Measured properties

## ScAlO3 (perovskite, along c, 293 to 973 K)
Measured results
linear thermal expansion coefficient: 10 10⁻⁶/K

## Sn (white, along a, 400 K)
Measured results
linear thermal expansion coefficient: 19 10⁻⁶/K

## Ag (fcc, 83 to 273 K)
Measured results
linear thermal expansion coefficient: 17 10⁻⁶/K

## Fe3C (293 to 973 K)
Measured results
linear thermal expansion coefficient: 13.2 10⁻⁶/K

## YBa2Cu4O8 (average of a and b, in the basal plane, 293 K)
Measured results
linear thermal expansion coefficient: 8 10⁻⁶/K

## SiC (ceramic, commercial substrate)
Measured results
linear thermal expansion coefficient: 3.7 10⁻⁶/K

## TaB2 (293 to 1143 K)
Measured results
linear thermal expansion coefficient: 5.1 10⁻⁶/K

## Li (Im-3m, bcc, 300 K)
Measured results
linear thermal expansion coefficient: 46 10⁻⁶/K

## MgO (473 K)
Measured results
linear thermal expansion coefficient: 12 10⁻⁶/K

## LiLuF4 (along a, 300 K)
Measured results
linear thermal expansion coefficient: 13.6 10⁻⁶/K

## La0.6Sr0.4MnO3 (perovskite, temperature range not clearly stated)
Measured results
linear thermal expansion coefficient: 13 10⁻⁶/K

## Yb (mean value)
Measured results
linear thermal expansion coefficient: 25 10⁻⁶/K